Laboratory data

| compound | bulk modulus [GPa], measured |
|---|---|
| Al2O3 (R-3c, corundum, adiabatic) | 252 |
| Au (cubic, from single-crystal elastic constants, 0 K) | 180 |
| Fe3Al2Si3O12 (almandine garnet, isothermal, Birch-Murnaghan fit, 298 K) | 175 |
| PbTe (303 K) | 41 |
| Al2O3 (R-3c, ceramic, corundum, 99.9% pure, 1-6 um grains) | 227 |
| Ge3N4 (β) | 218 |
| C (graphite, 298 K) | 33 |
| ReB2 | 334 |
| Os (P63/mmc, hcp, annealed, 298 K) | 380 |
| Fe (approximate value) | 160 |
| Mg (isothermal, 298 K) | 34 |
| CeO2 (powder, α-PbCl2 type, isothermal, high-pressure phase, extrapolated to zero pressure, K' assumed 4) | 304 |
| MgSiO3 (perovskite, isothermal, converted from adiabatic, 298 K) | 261 |
| Al2O3 (ceramic, average over several tests, density 3.9 g/cm3) | 253 |
| ZnTe (F-43m, zincblende, low-temperature limit) | 53 |
| Fe (298 K) | 164 |